Values from experiment

Experiments find that (CdSO4)3(H2O)8 (293 K) has a density of 3.09 g/cm³.
Experiments find that K2PtCl4 (tetragonal, 298 K) has a density of 3.38 g/cm³.
Experiments find that H2O (ice, printed as specific gravity, 273 K) has a density of 0.9 g/cm³.
Experiments find that MoBr3 has a density of 4.89 g/cm³.
Experiment gives Co(NH3)4(H2O)2TlCl6 (Pa-3, observed density) a density of 2.66 g/cm³.
Experiment gives ZrC (298 K) a density of 6.63 g/cm³.
Experiments find that MnSO4(H2O)4 (monoclinic, 298 K) has a density of 2.26 g/cm³.
Experiments find that OsO4 (298 K) has a density of 5 g/cm³.